When CdTe is measured, the band gap is 1.59 eV. Researchers measured Ga5As3Se3 (sphalerite type) and found that its band gap is 1.6 eV. When Ga2O3 (REELS and optical transmittance) is measured, the band gap is 4.6 eV. When Ga0.36Bi1.8Fe0.84SbO7 (Fd-3m, pyrochlore) is measured, the band gap is 1.95 eV. When Ag0.2In1.8Te2.8 (indirect, 298 K) is measured, the band gap is 0.95 eV. Researchers measured MgTiO3 (298 K) and found that its band gap is 3.7 eV. When InAs (zincblende, direct) is measured, the band gap is 0.42 eV. When ZnSe (F-43m, zincblende, 0 K) is measured, the band gap is 2.83 eV. When LaZnPO (approximate) is measured, the band gap is 1.5 eV. Researchers measured C (diamond, CVD diamond) and found that its band gap is 5.4 eV. When ZnO (film, pulsed laser deposited) is measured, the band gap is 3.3 eV. When ZnS (film, electrodeposited (ECALE), slightly sulphur-rich, Zn:S 1:1.2) is measured, the band gap is 3.6 eV. When Cu2S (approximate, degenerate p-type) is measured, the band gap is 1.2 eV. When Si (amorphous, film, hydrogenated a-Si:H, glow discharge, stated as direct) is measured, the band gap is 1.7 eV. Researchers measured GaAs (0 K value in temperature-dependence formula, 0 K) and found that its band gap is 1.52 eV. When Cu1.95Zn1.1Sn0.96Se4 (powder, kesterite, from onset of free-carrier photogeneration, transient surface photovoltage, 193 K) is measured, the band gap is 1.0 eV. Researchers measured Al0.3Ga0.7As and found that its band gap is 1.89 eV. Researchers measured GaSb (zincblende, direct, 298 K) and found that its band gap is 0.73 eV. Researchers measured GaN (F-43m, zincblende, direct, 0 K) and found that its band gap is 3.3 eV. When LiInSe2 (298 K) is measured, the band gap is 2.83 eV. Researchers measured BN (P63/mmc, hexagonal, indirect) and found that its band gap is 5.96 eV. Researchers measured SiO2 (300 K) and found that its band gap is 9.0 eV. When CdSe (direct, 0 K) is measured, the band gap is 1.9 eV. Researchers measured CdSe (P63mc, wurtzite, low temperature, from optical absorption edge) and found that its band gap is 1.84 eV. Researchers measured Tl6SeI4 (indirect) and found that its band gap is 1.86 eV. Researchers measured Hg3Te2UCl6 (monoclinic, approximate) and found that its band gap is 2.6 eV. Researchers measured LaOCuTe (P4/nmm, ZrCuSiAs type, direct) and found that its band gap is 2.3 eV. Researchers measured C (Fd-3m, diamond, bulk, approximate) and found that its band gap is 5.5 eV. Researchers measured Y2O3 (cubic) and found that its band gap is 5.9 eV. Researchers measured ZnO (direct, 0 K) and found that its band gap is 3.44 eV. Researchers measured AgGaS2 (298 K) and found that its band gap is 2.62 eV. Researchers measured InSb (ZnS type, 298 K) and found that its band gap is 0.17 eV.